Laboratory data

Ag (native mineral) by measurement -> Vickers hardness 53 kgf/mm²
MgO (polycrystal) by measurement -> Vickers hardness 660 kgf/mm²
Er (polycrystal, as-cast, 298 K) by measurement -> Vickers hardness 60 kgf/mm²
MnO (1073 K) by measurement -> Vickers hardness 45 kgf/mm²
Bi2Sr2CaCu2O8 (Bi2212, maximum load 10 mN, along c) by measurement -> Vickers hardness 374 kgf/mm²
Ag0.990Cd0.010 by measurement -> Vickers hardness 35 kgf/mm²
Zr60Ni25Al15 (amorphous, bulk metallic glass) by measurement -> Vickers hardness 502 kgf/mm²
Ag (Fm-3m, fcc, electrodeposited, not annealed bulk metal) by measurement -> Vickers hardness 100 kgf/mm²
Ta0.95W0.05 (polycrystal, HV1, strip annealed 1150 °C 35 min) by measurement -> Vickers hardness 120 kgf/mm²
Si3N4 (ceramic, commercial dense grade N400) by measurement -> Vickers hardness 1350 kgf/mm²
Zn (P63/mmc, hcp, HV0.05, η layer with 0.03 wt% Fe in hot-dip galvanized coating) by measurement -> Vickers hardness 35 kgf/mm²
Rh0.98V0.02 (polycrystal, as-cast, 1 wt% V) by measurement -> Vickers hardness 164 kgf/mm²
Pt (annealed bulk metal, 298 K) by measurement -> Vickers hardness 37 kgf/mm²
FeAs2 (lollingite, parallel to elongation) by measurement -> Vickers hardness 825 kgf/mm²
TiN (Fm-3m, NaCl type) by measurement -> Vickers hardness 2000 kgf/mm²
Fe0.9799Rh0.0201 (411 K) by measurement -> Vickers hardness 98 kgf/mm²
KB5O8(H2O)4 (10 g load, along b) by measurement -> Vickers hardness 74.2 kgf/mm²
Ta0.99O0.01 (oxygen dissolved in annealed tantalum) by measurement -> Vickers hardness 250 kgf/mm²
Pu2Co17 (P63/mmc, Th2Ni17 type) by measurement -> Vickers hardness 620 kgf/mm²
Ta by measurement -> Vickers hardness 89 kgf/mm²
WC (P-6m2, (0001) face, α-WC, 20 g load) by measurement -> Vickers hardness 2500 kgf/mm²
FeOOH (γ, lepidocrocite) by measurement -> Vickers hardness 400 kgf/mm²
ZrN (microhardness) by measurement -> Vickers hardness 1500 kgf/mm²
W ((110) face, 200 g load, zone melted) by measurement -> Vickers hardness 390 kgf/mm²
Mo0.978Ta0.022 (300 K) by measurement -> Vickers hardness 186 kgf/mm²
Al2O3 (load 0.05 kgf) by measurement -> Vickers hardness 1920 kgf/mm²
Cu3Sn (orthorhombic Cu3Ti type, HV0.005) by measurement -> Vickers hardness 472 kgf/mm²
SiO2 (quartz) by measurement -> Vickers hardness 900 kgf/mm²
W (polycrystal, spark plasma sintered, 93.49% dense, grain size 2-5 um, 298 K) by measurement -> Vickers hardness 446.4 kgf/mm²
W ((100) face, 100 g load, zone melted) by measurement -> Vickers hardness 361 kgf/mm²
NbC (Fm-3m, ceramic, NaCl type) by measurement -> Vickers hardness 1960 kgf/mm²
Nb2C (hexagonal, Fe2N type) by measurement -> Vickers hardness 2123 kgf/mm²